composition	melting point (measured) [K]
Bi (I)	544.2
BaB4O7	1182
Bi2Te3	861.7
NF3 (solid)	64